{"formula": "Cr2AlC", "source": "measured", "linear thermal expansion coefficient [10⁻⁶/K]": 13}
{"formula": "Pr (α, 673 K)", "source": "measured", "linear thermal expansion coefficient [10⁻⁶/K]": 6.8}